Experiments find that Pt (low-temperature limit, calorimetric) has a Debye temperature of 221 K. Experiments find that LiCl (Fm-3m, rock salt, Hill average of measured single-crystal constants, elastic, 295 K) has a Debye temperature of 392 K. Experiment gives Gd3Ga5O12 a Debye temperature of 520 K. Experiments find that Au has a Debye temperature of 166 K. Experiments find that InAs has a Debye temperature of 247 K. Experiment gives Cr (Debye fit where cv is half the Dulong-Petit value, calorimetric) a Debye temperature of 460 K. Experiments find that Mo (bcc, approximate) has a Debye temperature of 460 K. Experiments find that NiO (Fm-3m, NaCl structure, calorimetric) has a Debye temperature of 595 K.